{"formula": "Si (acceptor, assigned to interstitial Co, site assignment unconfirmed, for Co)", "source": "experimental", "defect level below the conduction band [eV]": 0.4}
{"formula": "Ge (electron trap, electron-irradiated oxygen-doped material, for oxygen-related defect)", "source": "experimental", "defect level below the conduction band [eV]": 0.25}
{"formula": "Si (donor, substitutional, for S)", "source": "experimental", "defect level below the conduction band [eV]": 0.29}
{"formula": "Si (donor 0/+, interstitial, for Cr)", "source": "experimental", "defect level below the conduction band [eV]": 0.22}
{"formula": "GaN (film, optical threshold energy, Mg-related level, probably the Mg acceptor, for Mg, 295 K)", "source": "experimental", "defect level below the conduction band [eV]": 3.1}
{"formula": "ZnS (donor, on Zn site, for Ga)", "source": "experimental", "defect level below the conduction band [eV]": 0.42}
{"formula": "Si (electron-irradiated, for oxygen-vacancy pair)", "source": "experimental", "defect level below the conduction band [eV]": 0.18}
{"formula": "Ge (donor, substitutional, ionization energy, for Sb)", "source": "experimental", "defect level below the conduction band [eV]": 0.0096}
{"formula": "Si (acceptor, (-/0), interstitial boron, negative-U centre, electron-irradiated, for B)", "source": "experimental", "defect level below the conduction band [eV]": 0.37}
{"formula": "Si (for Hg)", "source": "experimental", "defect level below the conduction band [eV]": 0.33}
{"formula": "Si (doubly negative charge state, proton-irradiated n-type, for divacancy)", "source": "experimental", "defect level below the conduction band [eV]": 0.25}
{"formula": "Si (acceptor, interstitial, for Ta)", "source": "experimental", "defect level below the conduction band [eV]": 0.22}
{"formula": "Si (donor, interstitial, for Zr)", "source": "experimental", "defect level below the conduction band [eV]": 0.42}
{"formula": "Si (acceptor, single negative charge state, for divacancy)", "source": "experimental", "defect level below the conduction band [eV]": 0.42}
{"formula": "Ge (double donor, +/++, for oxygen thermal donor, Hall)", "source": "experimental", "defect level below the conduction band [eV]": 0.037}
{"formula": "GaP (F-43m, zincblende, donor, Ga site, for Ge)", "source": "experimental", "defect level below the conduction band [eV]": 0.204}
{"formula": "CdTe (donor, attributed to doubly charged Cd_i2+, undoped crystal, for Cd interstitial)", "source": "experimental", "defect level below the conduction band [eV]": 0.61}
{"formula": "SiC (P63mc, 4H, acceptor, deep Cr3 level, for Cr)", "source": "experimental", "defect level below the conduction band [eV]": 0.74}
{"formula": "Si (interstitial, acceptor, for Ti)", "source": "experimental", "defect level below the conduction band [eV]": 0.08}
{"formula": "GaAs (deep donor EL2, As on Ga site, for As antisite)", "source": "experimental", "defect level below the conduction band [eV]": 0.77}
{"formula": "Si (acceptor, substitutional, for Ag)", "source": "experimental", "defect level below the conduction band [eV]": 0.54}
{"formula": "Si (donor, interstitial, for V)", "source": "experimental", "defect level below the conduction band [eV]": 0.45}
{"formula": "GaN (Fe-related trap, for Fe)", "source": "experimental", "defect level below the conduction band [eV]": 0.66}
{"formula": "GaAs (deep acceptor, compensated, for Cr)", "source": "experimental", "defect level below the conduction band [eV]": 0.79}